Laboratory data

## BeAl2O4 (Pnma, chrysoberyl, Cr-doped (alexandrite), along Z)
Measured results
linear thermal expansion coefficient: 6.9 10⁻⁶/K

## Lu2O3 (Ia-3, bixbyite)
Measured results
linear thermal expansion coefficient: 6.8 10⁻⁶/K

## NdBa0.5Sr0.5Co1.9Cu0.1O5.37 (P4/mmm, ceramic, tetragonal double perovskite, mean, in air, 673 to 873 K)
Measured results
linear thermal expansion coefficient: 23.7 10⁻⁶/K

## U (Im-3m, γ)
Measured results
linear thermal expansion coefficient: 18 10⁻⁶/K

## Dy (P63/mmc, α, hcp, along c, 400 K)
Measured results
linear thermal expansion coefficient: 16.6 10⁻⁶/K

## ZrSiO4 (I41/amd, ceramic, zircon, not stated whether mean up to T, 1273 K)
Measured results
linear thermal expansion coefficient: 4 10⁻⁶/K

## Mg2SiO4 (298 to 1273 K)
Measured results
linear thermal expansion coefficient: 11 10⁻⁶/K

## SiO2 (amorphous, fused silica, 233 to 1273 K)
Measured results
linear thermal expansion coefficient: 0.47 10⁻⁶/K

## Cr (1000 K)
Measured results
linear thermal expansion coefficient: 11.8 10⁻⁶/K

## Rh (293 K)
Measured results
linear thermal expansion coefficient: 8.46 10⁻⁶/K

## Ba0.5Sr0.5Co0.8Fe0.2O3 (oxygen-deficient (O3-delta), may include chemical expansion, 298 to 1273 K)
Measured results
linear thermal expansion coefficient: 19.2 10⁻⁶/K

## Ta (3272 K)
Measured results
linear thermal expansion coefficient: 10.97 10⁻⁶/K

## Al2O3 (ceramic, 99.5% pure, 298 to 573 K)
Measured results
linear thermal expansion coefficient: 6.6 10⁻⁶/K

## Se
Measured results
linear thermal expansion coefficient: 49.27 10⁻⁶/K

## ZrB2 (along a, 1100 to 1800 K)
Measured results
linear thermal expansion coefficient: 5.92 10⁻⁶/K

## Zr (1000 K)
Measured results
linear thermal expansion coefficient: 8.48 10⁻⁶/K